formula	Young's modulus (measured) [GPa]
Si3N4 (ceramic, dense, hot-pressed with 5 wt% Yb2O3 sintering additive)	330
SiO2 (amorphous, fused silica, certified reference sample, 298 K)	73
Sm0.91Y0.09S (Fm-3m, NaCl type, along [100])	126.61
TiC	483
SiO2 (amorphous, thermally grown oxide nanobeam about 425 nm thick, about 20% uncertainty, 298 K)	85
Au (99.99% purity, 673 K)	70
Y2Fe14B (polycrystal, sintered, 298 K)	144
Cu0.706Zn0.294 (polycrystal, 70-30 brass by weight)	109.66
CaF2 (polycrystal, Hill average computed from single-crystal elastic constants, 693 K)	98.8
TiB2	514
WC (hexagonal)	713
CrN (film)	257
Ni (cold drawn)	213.7
Ge (derived from single-crystal elastic constants, along [011])	138
MgAl2O4 (ceramic, 298 K)	270
Fe (polycrystal, textured recrystallized wire, cut normal to zone-melting direction, approximate)	180
Y3Al5O12	306.7
Si3N4 (ceramic, representative engineering ceramic)	300
Ti (P63/mmc, alpha, along a)	100
Cu (polycrystal, rolled)	107.87
CaF2	110
VC	420
C (diamond, approximate value)	1100
C (amorphous, amorphous diamond)	800